Researchers measured Na3MgCO3PO4 (at 589 nm, bradleyite, middle principal value) and found that its refractive index is 1.546.

Researchers measured Co(NO3)2(H2O)6 (C2/c, at 589 nm, least principal value) and found that its refractive index is 1.38.

Researchers measured MgF2 (at 6700 nm) and found that its refractive index is 1.301.

Researchers measured Mg3(AsO4)2(H2O)8 (C2/m, at 589 nm, hörnesite, monoclinic, greatest principal value) and found that its refractive index is 1.596.

When PbF2 (film, at 400 nm, depends on deposition conditions) is measured, the refractive index is 1.75.

Researchers measured PbWO4 (at 589 nm, stolzite, in the basal plane) and found that its refractive index is 2.27.

Researchers measured NaCa2Mg2(AsO4)3 (Ia-3d, at 589 nm, garnet) and found that its refractive index is 1.707.

Researchers measured Na3AlF6 (at 589 nm, cryolite, monoclinic) and found that its refractive index is 1.3389.

Researchers measured CsI (at 589 nm, eightfold-coordinated structure) and found that its refractive index is 1.788.

Researchers measured Na2Ca2Al6Si9O30(H2O)8 (at 589 nm, mesolite, least principal value) and found that its refractive index is 1.5.

When NaCl (infrared window material) is measured, the refractive index is 1.53.

When FeCO3 (at 589 nm, along c) is measured, the refractive index is 1.633.